Experimental results

| composition | bond length [Å], experimental |
|---|---|
| PtAl2 (Fm-3m, fluorite, for Pt-Al) | 2.56 |
| Cs2W6Cl8Br6 (for W-W) | 2.62 |
| CaMgSi2O6 (C2/c, diopside, to O2 site, for Ca-O) | 2.332 |
| Y2O3 (cubic, low-symmetry Y site, shortest bond, for Y-O) | 2.249 |
| NH4LiSO4 (phase II, Li-O(1), uncorrected for thermal motion, for Li-O, 298 K) | 1.891 |
| Te (Te-I, intra-chain distance, for Te-Te) | 2.835 |
| VO2 (M2, metal-metal distance in paired chains, under slight uniaxial pressure, for V-V) | 2.54 |
| Ca3Al2Si3O12 (Ia-3d, grossular garnet, for Al-O, 298 K) | 1.921 |
| FeCr2O4 (Fd-3m, chromite, normal spinel, for Cr-O) | 1.99 |
| Y2SiO5 (C2/c, shortest of several Y-O distances, for Y-O) | 2.15 |
| Na4OBr2 (I4/mmm, anti-K2NiF4 type, for Na-O) | 2.26 |
| Ba(N3)2 (monoclinic, for Ba-N) | 2.937 |